{"formula": "BaTiO3 (in-plane, bulk, 298 K)", "source": "experimental", "unit cell": "a = 3.992 Å"}
{"formula": "SnS1.2Se0.8 (P-3m1, CdI2 type (C6))", "source": "experimental", "unit cell": "a = 3.706 Å, c = 6.019 Å"}
{"formula": "UGa2 (P6/mmm, AlB2 type, 298 K)", "source": "experimental", "unit cell": "a = 4.212 Å, c = 4.024 Å"}
{"formula": "Al3Cu (θ'' tetragonal)", "source": "experimental", "unit cell": "a = 4.04 Å, c = 7.68 Å"}
{"formula": "BeAl2O4 (chrysoberyl)", "source": "experimental", "unit cell": "a = 5.49 Å, b = 9.42 Å, c = 4.43 Å"}
{"formula": "Pb0.5Cr5Te8 (monoclinic)", "source": "experimental", "unit cell": "a = 20.27 Å, b = 7.845 Å, c = 9.458 Å"}
{"formula": "ZrC0.96 (298 K)", "source": "experimental", "unit cell": "a = 4.693 Å"}
{"formula": "LiPr9(SiO4)6O2 (P63/m, powder, apatite)", "source": "experimental", "unit cell": "a = 9.575 Å, c = 7.04 Å"}
{"formula": "Tl2Ba2Ca2Cu3O10 (I4/mmm, Tl-2223, oxygen content 10-delta)", "source": "experimental", "unit cell": "a = 3.85 Å"}
{"formula": "TaBr4 (powder, orthorhombic cell, Z = 8)", "source": "experimental", "unit cell": "a = 7.143 Å, b = 12.38 Å, c = 12.88 Å"}
{"formula": "Mo0.4Os0.6 (Os-based solid solution, saturated at about 40 at.% Mo at 1200 C)", "source": "experimental", "unit cell": "a = 2.758 Å"}
{"formula": "K2MnO4", "source": "experimental", "unit cell": "a = 7.66 Å, b = 10.33 Å, c = 5.89 Å"}
{"formula": "Ge (Fd-3m, powder, diamond, recrystallized from In flux)", "source": "experimental", "unit cell": "a = 5.654 Å"}
{"formula": "MgZn2 (hexagonal, rod precipitate in Mg alloy)", "source": "experimental", "unit cell": "a = 5.2 Å, c = 8.5 Å"}
{"formula": "O (α, below -243.3 C)", "source": "experimental", "unit cell": "a = 5.403 Å, b = 3.429 Å, c = 5.086 Å"}
{"formula": "CdGa2Te4 (thiogallate)", "source": "experimental", "unit cell": "a = 6.093 Å, c = 11.81 Å"}
{"formula": "RbCl (fcc, extrapolated from room temperature to static limit, zero-point motion removed, 0 K)", "source": "experimental", "unit cell": "a = 6.51 Å"}
{"formula": "KCeSiS4 (monoclinic)", "source": "experimental", "unit cell": "a = 6.492 Å, b = 6.562 Å, c = 8.64 Å"}
{"formula": "Bi2SrNb2O9 (Aurivillius m=2, 298 K)", "source": "experimental", "unit cell": "a = 5.519 Å, b = 5.515 Å, c = 25.086 Å"}
{"formula": "PbMoO4 (I41/a)", "source": "experimental", "unit cell": "a = 5.41 Å, c = 12.08 Å"}
{"formula": "DyCl3(H2O)6 (298 K)", "source": "experimental", "unit cell": "a = 9.61 Å"}
{"formula": "NH4Cl (solid)", "source": "experimental", "unit cell": "a = 3.875 Å"}
{"formula": "Y3Fe4.55Si0.45O12 (Ia-3d, garnet)", "source": "experimental", "unit cell": "a = 12.345 Å"}
{"formula": "Kr (Fm-3m, fcc)", "source": "experimental", "unit cell": "a = 5.81 Å"}
{"formula": "TiAs (TiP type)", "source": "experimental", "unit cell": "a = 3.64 Å"}
{"formula": "MgSnF6 (R-3, LiSbF6 type)", "source": "experimental", "unit cell": "a = 5.31 Å, c = 13.58 Å"}
{"formula": "BaTiO3 (Pm-3m, cubic perovskite, above the Curie point)", "source": "experimental", "unit cell": "a = 4.009 Å"}
{"formula": "Y0.33TaO3 (monoclinic perovskite, monoclinic angle is gamma)", "source": "experimental", "unit cell": "a = 3.82 Å, b = 3.83 Å, c = 7.74 Å"}
{"formula": "Sr2ZnGe2OS6 (tetragonal)", "source": "experimental", "unit cell": "c = 6.184 Å"}
{"formula": "BaSiO3 (orthorhombic)", "source": "experimental", "unit cell": "b = 5.616 Å"}
{"formula": "Ca(H2O)7Cd2Br6", "source": "experimental", "unit cell": "a = 8.079 Å, b = 18.677 Å, c = 12.176 Å"}
{"formula": "Hf2Rh (Fd-3m, Ti2Ni type)", "source": "experimental", "unit cell": "a = 12.3 Å"}